Experimental results

[measured] V (polycrystal, 293 K): bulk modulus = 157.9 GPa
[measured] CaF2 (powder, isotropic compact, extrapolated from high pressure to full density): bulk modulus = 77.4 GPa
[measured] Tb4O7 (cubic fluorite, Birch-Murnaghan fit with pressure derivative 4): bulk modulus = 195.7 GPa
[measured] Ca3Al2(SiO4)3 (grossular, adiabatic): bulk modulus = 168 GPa
[measured] TaC0.98 (Fm-3m, polycrystal, B1, 298 K): bulk modulus = 332 GPa
[measured] Ba6Si25 (298 K): bulk modulus = 65 GPa
[measured] Fe (293 K): bulk modulus = 167.5 GPa
[measured] Rh: bulk modulus = 287 GPa
[measured] V (Im-3m, bcc): bulk modulus = 162 GPa
[measured] MgAl2O4 (adiabatic, 750 K): bulk modulus = 197.7 GPa
[measured] Al (isothermal, 300 K): bulk modulus = 72.8 GPa
[measured] Ti2GeC (MAX phase): bulk modulus = 211 GPa
[measured] NaMgF3 (Pnma, orthorhombic perovskite, adiabatic, 298 K): bulk modulus = 75.7 GPa
[measured] Mg0.89Si0.89Al0.22O3 (perovskite, K' fixed at 4, extrapolated from 29-69 GPa data): bulk modulus = 276 GPa
[measured] GaSb (from single-crystal elastic constants, 302 K): bulk modulus = 57.4 GPa
[measured] Co (P63/mmc, hcp): bulk modulus = 186 GPa
[measured] PbO2 (Fm-3m, CaF2 type): bulk modulus = 181 GPa
[measured] NaBr: bulk modulus = 18.5 GPa
[measured] PbMoO4 (I41/a, wulfenite, adiabatic, 298 K): bulk modulus = 72.4 GPa
[measured] SiC (Birch-Murnaghan fit to 68.4 GPa with K0' = 4): bulk modulus = 230.2 GPa
[measured] W: bulk modulus = 307 GPa
[measured] Ni24.25Co24.25Fe24.25Cr24.25Pd3 (fcc, 3rd-order Birch-Murnaghan fit): bulk modulus = 171 GPa
[measured] Ca3Al2Si3O12 (Ia-3d, grossular, garnet, adiabatic, 99 mol% grossular, 298 K): bulk modulus = 168.4 GPa
[measured] Sn (tetragonal, isothermal): bulk modulus = 57 GPa
[measured] Zn2Si2O6 (P21/c, clinopyroxene P21/c, high-pressure phase): bulk modulus = 68 GPa
[measured] LiBr: bulk modulus = 25.4 GPa
[measured] SiC (cubic): bulk modulus = 224 GPa
[measured] Fe3O4 (Fd-3m, magnetite (spinel), isothermal, K' fixed at 4.0, 298 K): bulk modulus = 183 GPa
[measured] NaAlSi3O8 (albite): bulk modulus = 57 GPa
[measured] Cu (Hill average from measured single-crystal constants, 298 K): bulk modulus = 137 GPa